TmOs2Si2 (for Tm) by measurement -> effective paramagnetic moment 7.34 μB
CePdIn (Fe2P type, for Ce) by measurement -> effective paramagnetic moment 2.61 μB
Gd (α, for Gd, 418 to 623 K) by measurement -> effective paramagnetic moment 7.8 μB
ErH3 (for Er) by measurement -> effective paramagnetic moment 9.5 μB
Cs2NaPuCl6 (Curie-Weiss fit below 21 K, for Pu) by measurement -> effective paramagnetic moment 0.97 μB
MnSi (for Mn) by measurement -> effective paramagnetic moment 2.25 μB
K2CrOCl5 (from Curie-Weiss fit, for Cr) by measurement -> effective paramagnetic moment 1.92 μB
CeCu2Si2 (high-temperature Curie-Weiss fit, for Ce) by measurement -> effective paramagnetic moment 2.68 μB
GdRhPb (P-62m, ZrNiAl type, Curie-Weiss fit above 50 K, 0.1 T, for Gd, along c) by measurement -> effective paramagnetic moment 8.04 μB
Fe(OH)2 (for Fe, 301.4 K) by measurement -> effective paramagnetic moment 5.22 μB
Ni (Curie-Weiss fit 740-970 K, for Ni) by measurement -> effective paramagnetic moment 1.613 μB
K4Cr(CN)6(H2O)2 (from susceptibility at 293 K, for Cr, 293 K) by measurement -> effective paramagnetic moment 3.14 μB
TbB2 (P6/mmm, polycrystal, AlB2 type, for Tb) by measurement -> effective paramagnetic moment 9.96 μB
GdCo3B2 (per formula unit, one Gd, for Gd) by measurement -> effective paramagnetic moment 7.95 μB
U3O8 (room-temperature value, for U, 298 K) by measurement -> effective paramagnetic moment 1.32 μB
Cr5S6 (for Cr, 470 to 580 K) by measurement -> effective paramagnetic moment 4.33 μB
MnGa2O4 (Fd-3m, cubic, for Mn) by measurement -> effective paramagnetic moment 5.77 μB
Ho2(SO4)3(H2O)8 (from room-temperature susceptibility, Curie law without Weiss constant, for Ho, 298 K) by measurement -> effective paramagnetic moment 10.5 μB
Mn0.3NbS2 (fit below 100 K, for Mn) by measurement -> effective paramagnetic moment 6.2 μB
Pr2(CO3)3(H2O)8 (for Pr) by measurement -> effective paramagnetic moment 3.43 μB
Au0.996Co0.004 (for Co) by measurement -> effective paramagnetic moment 4.59 μB
NdV2Al20 (Fd-3m, CeCr2Al20 type, fit above 200 K, for Nd, along [110]) by measurement -> effective paramagnetic moment 3.78 μB
V4O7 (between Neel temperature and metal-insulator transition, for V) by measurement -> effective paramagnetic moment 0.699 μB
UPt3 (for U) by measurement -> effective paramagnetic moment 2.6 μB